In the laboratory, CdSe (P63mc, wurtzite, 298 K) shows a unit cell of a = 4.3 Å, c = 7.01 Å.

According to lab measurements, Gd3S4 (constant across the Gd2S3-Gd3S4 single-phase region) has a unit cell of a = 8.38 Å.